Measured properties

Experiment gives Nd0.67Sr0.33MnO3 a Curie temperature of 206 K.
Experiment gives Cd0.1Fe1.9SnS4 (Fd-3m, spinel) a Curie temperature of 338 K.
Experiment gives La0.7Sr0.3Mn0.9Cu0.1O3 a Curie temperature of 350 K.
Experiment gives NdCo4B a Curie temperature of 458 K.